{"formula": "LiF (Fm-3m, polycrystal, NaCl structure, Voigt-Reuss-Hill average of single-crystal constants, 298 K)", "source": "measured", "Poisson's ratio": 0.216}
{"formula": "SiC (beta, CVD, 298 K)", "source": "measured", "Poisson's ratio": 0.21}
{"formula": "Au (99.8% purity, 298 K)", "source": "measured", "Poisson's ratio": 0.42}
{"formula": "Mo (bcc, from measured elastic constants, loading along [001], along [001])", "source": "measured", "Poisson's ratio": 0.26}
{"formula": "Mo (Im-3m, bcc, 298 K)", "source": "measured", "Poisson's ratio": 0.32}
{"formula": "C (Fd-3m, diamond, diamond indenter, literature value)", "source": "measured", "Poisson's ratio": 0.07}
{"formula": "ZnO", "source": "measured", "Poisson's ratio": 0.358}
{"formula": "Ir (Fm-3m, fcc)", "source": "measured", "Poisson's ratio": 0.28}
{"formula": "SiO2 (amorphous, single-mode optical fibre)", "source": "measured", "Poisson's ratio": 0.17}
{"formula": "Cu0.71Zn0.29 (298 K)", "source": "measured", "Poisson's ratio": 0.374}
{"formula": "Fe", "source": "measured", "Poisson's ratio": 0.321}
{"formula": "ZnS (multispectral grade)", "source": "measured", "Poisson's ratio": 0.28}